Laboratory data

- CsNiCl3: Néel temperature (measured) 4.65 K
- MnF2 (tetragonal): Néel temperature (measured) 67.3 K
- CrF2: Néel temperature (measured) 53 K
- PrFe2Ge2: Néel temperature (measured) 14.2 K
- CeCoGe2.2Si0.8 (I4mm, polycrystal, BaNiSn3 type, in 0.1 T): Néel temperature (measured) 4 K
- Mn3Si (Fm-3m, D0_3): Néel temperature (measured) 25.8 K
- Ba3Fe2MoO9 (hexagonal perovskite): Néel temperature (measured) 160 K
- TbPdSn: Néel temperature (measured) 23.5 K
- PrBa2Cu3O7 (ordering of Cu moments): Néel temperature (measured) 280 K
- FeF2 (tetragonal, rutile-related): Néel temperature (measured) 79 K
- Fe0.896O: Néel temperature (measured) 209 K
- Sm3Ga5O12 (Ia-3d, garnet, first of two samples): Néel temperature (measured) 0.966 K
- MnWO4: Néel temperature (measured) 14.4 K
- NdSb (Fm-3m, NaCl type): Néel temperature (measured) 16 K
- Fe2O3 (R-3c, polycrystal, hematite, trace 181Hf-doped, from power-law fit of hyperfine field): Néel temperature (measured) 947 K
- MnNi: Néel temperature (measured) 1073 K
- Mn0.65Fe0.35Ge (P213, B20, helimagnetic ordering): Néel temperature (measured) 150 K
- Ce0.90La0.10Ru2Si2: Néel temperature (measured) 2.7 K
- La2CuO4 (approximate, undoped): Néel temperature (measured) 330 K
- Nd2BaNiO5: Néel temperature (measured) 49 K
- FeO (wüstite, bulk): Néel temperature (measured) 200 K
- CrAs (Pnma, MnP type, first-order transition): Néel temperature (measured) 272 K
- NdB6 (A-type collinear antiferromagnetic): Néel temperature (measured) 8 K
- Ce0.5Cu3Ti4O12: Néel temperature (measured) 24 K